Values from experiment

compound	transverse speed of sound (measured) [km/s]
GaSb (polarised along [1-10], along [110], 293 K)	2.078
B4C (ceramic, hot-pressed, 97% purity, about 99% dense, unstressed, 298 K)	8.77
CsCl (along [100], 293 K)	1.42
MgO (polarised along [1-10], along [110], 293 K)	5.27
CaMg(CO3)2 (R-3, dolomite, average for zero-porosity isotropic aggregate; not well established)	4.16
NaCl (halite, isotropic polycrystalline average)	2.59
ZnSe (cubic, along [100], 298 K)	2.73
Fe2.22Mg0.39Ca0.21Mn0.18Al2Si3O12 (Ia-3d, garnet, displacement [1-10], along [110])	4.77
GaSb (F-43m, zincblende, along [001], 300 K)	2.77
Cu0.71Zn0.29 (70-30 brass)	2.1
Mg0.85Fe0.15SiO3 (orthopyroxene, displacement along [010], along [101])	4.918
LiNbO3 (quasi-shear, propagation along y, along y)	4.4667
MgAl2O4 (Fd-3m, spinel, along [001])	6.57
Na0.76Ca0.24Al1.24Si2.76O8 (plagioclase, displacement along [010], along [101])	3.06
Ba2NaNb5O15 (along b)	3.7
Ag (0.99 fine)	1.6